Measurements on CaF2 (anion Frenkel pair, for F) yield a Frenkel pair formation energy of 62 kcal/mol.
Measurements on AgCl yield a Frenkel pair formation energy of 31 kcal/mol.